Experimental results

As measured, Hg (solid, highest-purity specimen, 200 K) is found to have a thermal conductivity of 32 W/(m K).

ThO2 (ceramic, rough guide value, 1773 K) was studied experimentally, and its thermal conductivity equals 2.4 W/(m K).

As measured, Al2O3 (ceramic, 99.7% alumina, bulk density 3.88 g/cm3, 323 K) is found to have a thermal conductivity of 32 W/(m K).

As measured, B4C (ceramic) is found to have a thermal conductivity of 25 W/(m K).

As measured, W (573 K) is found to have a thermal conductivity of 142 W/(m K).

MgO (ceramic, approximate, 1473 K) was studied experimentally, and its thermal conductivity equals 5.8 W/(m K).

As measured, SiC (beta, 298 K) is found to have a thermal conductivity of 193 W/(m K).

As measured, HfB2 (ceramic, corrected to full density, approximate, reaction SPS, 303 to 323 K) is found to have a thermal conductivity of 114 W/(m K).

V (approximate, at unspecified elevated temperature) was studied experimentally, and its thermal conductivity equals 29.4 W/(m K).

Sn (293 K) was studied experimentally, and its thermal conductivity equals 65 W/(m K).

As measured, K2Cr2O7 (heat flow parallel to main crystal axis, 83 K) is found to have a thermal conductivity of 1.7 W/(m K).

SrTiO3 (200 K) was studied experimentally, and its thermal conductivity equals 14.1 W/(m K).

Al6Si2O13 (ceramic, mullite, corrected to zero porosity, 1473 K) was studied experimentally, and its thermal conductivity equals 3.851 W/(m K).

As measured, Au0.9997Fe0.0003 (annealed, 80 K) is found to have a thermal conductivity of 250 W/(m K).

Al2O3 (ceramic, 99.9% Al2O3, 293 K) was studied experimentally, and its thermal conductivity equals 38.9 W/(m K).

Ru (273 K) was studied experimentally, and its thermal conductivity equals 131 W/(m K).